Experimental results

| compound | bond length [Å], experimental |
|---|---|
| Eu (for Eu-Eu, 298 K) | 3.969 |
| InN (cubic, for In-N, 300 K) | 2.16 |
| CsH (Fm-3m, NaCl type (B1), for Cs-H) | 3.195 |
| Sn2P2S6 (mean over 7-coordinate Sn(II), for Sn-S) | 3.02 |
| Ca (for Ca-Ca) | 3.951 |
| BI3 (powder, hexagonal, for B-I) | 2.1 |
| Ca2MgSi2O7 (P-421m, melilite, tetrahedral 2a site, for Mg-O) | 1.915 |
| HBO2 (orthorhombic α, for B-O) | 1.37 |